Laboratory data

Experiment gives PbBi2Te4 (trigonal) a unit cell of a = 4.441 Å.

Experiment gives Se (red β, monoclinic) a unit cell of a = 9.31 Å, b = 8.07 Å, c = 12.85 Å.

Experiments find that NaCl (cF8) has a unit cell of a = 5.64 Å.

Experiments find that YBa1.5Sr0.5Cu3O7 has a unit cell of a = 3.82 Å, b = 3.83 Å, c = 11.67 Å.

Experiments find that FeF2 (P42/mnm, rutile) has a unit cell of a = 4.695 Å, c = 3.31 Å.

Experiments find that K2Ir(OH)6 (R-3, Na2Sn(OH)6 type) has a unit cell of a = 6.41 Å, c = 12.736 Å.

Experiments find that K2Cr2O7 (β) has a unit cell of a = 7.55 Å, b = 7.52 Å, c = 13.45 Å.

Experiments find that MoSi2 (P6222, CrSi2 type (C40), high-temperature) has a unit cell of a = 4.605 Å.